Experiments find that Co2MnSi (Co site, low temperature, field is negative, for Co) has a hyperfine field of 145 kOe. Experiments find that LiFeNi3TeO8 (orthorhombic spinel-derived, octahedral B site, for Fe, 77 K) has a hyperfine field of 420 kOe. Experiments find that Fe (Fm-3m, γ, fcc, low temperature, stabilised fcc Fe, from line broadening, for Fe) has a hyperfine field of 18 kOe. Experiment gives Cu0.5Ni0.5Fe2O4 (Fd-3m, ceramic, spinel, octahedral B site, for Fe, 79 K) a hyperfine field of 540 kOe. Experiments find that Fe3O4 (octahedral Fe2+/Fe3+ site, for Fe, 77 K) has a hyperfine field of 499 kOe. Experiments find that Fe3Si (ordered Fe3Al type, A site, 4 Fe and 4 Si neighbours, for Fe, 298 K) has a hyperfine field of 198 kOe. Experiments find that Gd2Fe17 (for Gd, 4.2 K) has a hyperfine field of 210 kOe. Experiment gives Fe (at dilute Sb impurity (1%) in iron, for Sb, 80 K) a hyperfine field of 245 kOe.